Measured properties

Measurements on Ag2S (1.6e+14 carriers per cm³, α, approximate) yield an electron mobility of 100 cm²/(V s).
By experiment, one obtains for Ge (approximate, 298 K) an electron mobility of 3600 cm²/(V s).